Measured properties

As measured, As (gray metallic, 293 K) is found to have a density of 5.7 g/cm³.
PbTe (Fm-3m, rock salt) was studied experimentally, and its density equals 8.2 g/cm³.
LiGaO2 (orthorhombic) was studied experimentally, and its density equals 4.2 g/cm³.
Np (293 K) was studied experimentally, and its density equals 20 g/cm³.
Na2CO3(H2O)10 (natron) was studied experimentally, and its density equals 1.4 g/cm³.
RbBr (273 K) was studied experimentally, and its density equals 3.4 g/cm³.
Zn (P63/mmc, hcp, 298 K) was studied experimentally, and its density equals 7.1 g/cm³.
As measured, SrSiO3 is found to have a density of 3.6 g/cm³.
Ag2BaGeS4 (tetragonal, calculated from X-ray cell) was studied experimentally, and its density equals 4.9 g/cm³.
As measured, MgAl7O11.5 (spinel, printed as specific gravity) is found to have a density of 3.6 g/cm³.
As measured, SiSe2 is found to have a density of 3.7 g/cm³.
Nb5O12F (orthorhombic, calculated from X-ray cell) was studied experimentally, and its density equals 5.1 g/cm³.